When SiO2 (coesite, 298 K) is measured, the elastic constant C66 is 59 GPa.
When Co (P63/mmc, hcp, 298 K) is measured, the elastic constant C66 is 71 GPa.
Researchers measured KH2PO4 (tetragonal) and found that its elastic constant C66 is 6.18 GPa.
When Mg1.86Fe0.14SiO4 (olivine, 298 K) is measured, the elastic constant C66 is 79 GPa.
Researchers measured NH4H2PO4 (tetragonal (-42m)) and found that its elastic constant C66 is 6.88 GPa.
Researchers measured HIO3 (293 K) and found that its elastic constant C66 is 17.4 GPa.
Researchers measured CaSO4 (anhydrite) and found that its elastic constant C66 is 9.3 GPa.
When Ti is measured, the elastic constant C66 is 35.2 GPa.
When K2Pt(CN)4Br0.3(H2O)3 (zero sound, protonated, tetragonal, 290 K) is measured, the elastic constant C66 is 6.8 GPa.
When NH4H2AsO4 is measured, the elastic constant C66 is 6.39 GPa.
Researchers measured BaTiO3 and found that its elastic constant C66 is 113 GPa.
Researchers measured Zn (P63/mmc, hcp, 295 K) and found that its elastic constant C66 is 63.6 GPa.
When Na0.44Ca0.56Al1.56Si2.44O8 (plagioclase, twinned natural crystal, treated as monoclinic) is measured, the elastic constant C66 is 37.6 GPa.
When NH4H2PO4 (tetragonal) is measured, the elastic constant C66 is 5.9 GPa.
Researchers measured Sn (I41/amd, white, 288 K) and found that its elastic constant C66 is 23.36 GPa.
When KH2PO4 (293 K) is measured, the elastic constant C66 is 6.8 GPa.
Researchers measured GaN (P63mc, wurtzite, 300 K) and found that its elastic constant C66 is 116 GPa.
When Al2O3 (R-3c, corundum) is measured, the elastic constant C66 is 170.5 GPa.
Researchers measured Cd (hexagonal) and found that its elastic constant C66 is 36.5 GPa.
Researchers measured SiO2 (quartz, 298 K) and found that its elastic constant C66 is 40.6 GPa.
When Ti0.44Al0.56 (Al-rich TiAl) is measured, the elastic constant C66 is 77 GPa.
Researchers measured SiO2 (quartz) and found that its elastic constant C66 is 40.5 GPa.
Researchers measured BeO (P63mc, bromellite) and found that its elastic constant C66 is 167 GPa.
When Ga (orthorhombic, 298 K) is measured, the elastic constant C66 is 40.3 GPa.
Researchers measured KB5O8(H2O)4 (orthorhombic, 293 K) and found that its elastic constant C66 is 5.7 GPa.
Researchers measured (NH4)2SO4 (293 K) and found that its elastic constant C66 is 9.74 GPa.
When Ga is measured, the elastic constant C66 is 40.79 GPa.
Researchers measured CaWO4 (I41/a, scheelite, 298 K) and found that its elastic constant C66 is 40.7 GPa.
When LiNbO3 (trigonal 3m, 298 K) is measured, the elastic constant C66 is 75 GPa.
When Mg0.8Fe0.2SiO3 (orthorhombic pyroxene, 298 K) is measured, the elastic constant C66 is 78.1 GPa.
Researchers measured Cu and found that its elastic constant C66 is 75.2 GPa.
When KAl3Si3O10(OH)2 (muscovite, natural crystal, monoclinic treated as hexagonal, 298 K) is measured, the elastic constant C66 is 67.8 GPa.